How wide is the band gap in magnesium tungsten oxide? It's about 4.06 eV.

It takes 2.38 eV to lift an electron across the band gap of MgDy2S4.